For palladium diantimonide, the band gap is zero.

Another example is cobalt triantimonide (CoSb3), with a band gap of around 0.23 eV.

K3Sb (α) has a band gap of 1.1 eV.

Ca5Al2Sb6 has a 0.5 eV band gap.

The accepted value for the band gap of Pb5Sb8S17 is 1.5 eV.

LaPd2Sb2 is a metallic conductor, and has no band gap.